Experiments find that Al (373 K) has a thermal conductivity of 240 W/(m K). Experiments find that AlN (ceramic, sintered with CaC2 additive) has a thermal conductivity of 150 W/(m K). Experiments find that Ni (99.0% min purity, 373 K) has a thermal conductivity of 84 W/(m K). Experiments find that SiO2 (amorphous) has a thermal conductivity of 1.7 W/(m K). Experiments find that Au has a thermal conductivity of 295 W/(m K). Experiment gives NbC (NaCl type) a thermal conductivity of 14 W/(m K). Experiment gives Pt (fcc) a thermal conductivity of 73 W/(m K). Experiments find that Al6Si2O13 (ceramic, mullite, 373 K) has a thermal conductivity of 6.3 W/(m K). Experiments find that SiC (ceramic, 1273 K) has a thermal conductivity of 13 W/(m K). Experiment gives Fe0.995Ni0.005Si2 (Cmce, polycrystal, β, 96.2% dense, nominal composition, 300 K) a thermal conductivity of 8.6 W/(m K). Experiments find that ZrN (Fm-3m, B1) has a thermal conductivity of 20 W/(m K). Experiments find that TiC (film, CVD coating) has a thermal conductivity of 17 W/(m K). Experiments find that Cu (oxygen-free copper, RRR about 100, 100 K) has a thermal conductivity of 461 W/(m K). Experiment gives SiO2 (quartz, along c, 100 K) a thermal conductivity of 39 W/(m K). Experiment gives Au (at liquid air temperature) a thermal conductivity of 335 W/(m K). Experiments find that TiO2 (1273 K) has a thermal conductivity of 3.3 W/(m K). Experiments find that Cu (773 K) has a thermal conductivity of 356 W/(m K). Experiments find that Na0.18Ca0.82Al1.82Si2.18O8 (anorthite, 298 K) has a thermal conductivity of 1.7 W/(m K). Experiment gives Pt0.899Ir0.101 (approximate, alloy composition given in wt%, 373 K) a thermal conductivity of 31 W/(m K). Experiment gives MgO (ceramic, 373 K) a thermal conductivity of 36 W/(m K). Experiment gives Sn (473 K) a thermal conductivity of 58 W/(m K). Experiments find that Al2SiO5 (kyanite, along b, 422 K) has a thermal conductivity of 12 W/(m K). Experiments find that Ag (300 K) has a thermal conductivity of 404 W/(m K). Experiment gives TiB2 (ceramic, hexagonal, indicative value, 298 K) a thermal conductivity of 120 W/(m K).